Values from experiment

## FeBr2 (CdI2 type (I), 298 K)
Measured results
standard entropy: 33.62 cal/(mol K)

## NaCd2 (298 K)
Measured results
standard entropy: 32.8 cal/(mol K)